Reported measurements

[experimental] Sb2S3 (at 546 nm, stibnite, middle principal value): reflectance = 40.9 %
[experimental] Ni (at 248 nm, from measured n and k): reflectance = 45 %
[experimental] Ag3AuSe2 (at 520 nm, fischesserite): reflectance = 30.1 %
[experimental] TlFe2S3 (at 400 nm, picotpaulite, R1, lower reflectance of polished section): reflectance = 23.5 %
[experimental] Cu26V2As6S32 (P-43n, at 540 nm, colusite): reflectance = 30 %
[experimental] Fe2O3 (hematite, white light, mean value, natural mineral): reflectance = 27.5 %
[experimental] Ni (at 470 nm, synthetic material): reflectance = 58.9 %
[experimental] HgSe (F-43m, at 640 nm, tiemannite): reflectance = 28.3 %
[experimental] Ag (at 636 nm, 298 K): reflectance = 94.1 %
[experimental] Ag (at 395 nm): reflectance = 87.1 %
[experimental] As2S3 (P21/c, at 580 nm, orpiment, R1, lower polarised reflectance): reflectance = 19.7 %
[experimental] Bi2S3 (at 420 nm, bismuthinite, maximum): reflectance = 50 %
[experimental] Al (at 500 nm, commercial purity 99.5%): reflectance = 90 %
[experimental] NiTe2 (at 650 nm, melonite, in the basal plane): reflectance = 66.9 %
[experimental] PtSn (P63/mmc, at 640 nm, niggliite, R2, higher of two polarisations, natural mineral): reflectance = 64.4 %
[experimental] CoS2 (at 650 nm, cattierite): reflectance = 35.1 %
[experimental] Ir (at 3060 nm): reflectance = 91.4 %
[experimental] Bi (at 3000 nm, cast): reflectance = 71.7 %
[experimental] HgS (at 540 nm, hypercinnabar): reflectance = 25 %
[experimental] Cu (film, at 220 nm, fresh vacuum-deposited surface): reflectance = 40.4 %
[experimental] Mn7SiO12 (at 546 nm, braunite, in air, in the basal plane): reflectance = 18.9 %
[experimental] PbS (at 30000 nm, galena, natural crystal): reflectance = 23 %
[experimental] C (P63/mmc, at 420 nm, graphite, maximum): reflectance = 19 %
[experimental] CaTiSiO5 (at 546 nm, titanite, R1, lower principal reflectance of bireflectant section): reflectance = 9.5 %
[experimental] Ni (at 400 nm, polished metal): reflectance = 53 %
[experimental] Al (film, at 10000 nm): reflectance = 98.1 %
[experimental] Rh (film, at 650 nm, freshly evaporated): reflectance = 81.1 %
[experimental] Cr (at 588 nm, polished bulk mirror): reflectance = 65.5 %
[experimental] Tl2S (R-3, at 470 nm, carlinite, R2, higher of the bireflectance pair): reflectance = 41.3 %
[experimental] CaTiO3 (Pnma, at 650 nm, perovskite, natural mineral): reflectance = 16 %
[experimental] Al (film, at 650 nm, opaque metal layer): reflectance = 84.5 %
[experimental] Te (at 1600 nm): reflectance = 57 %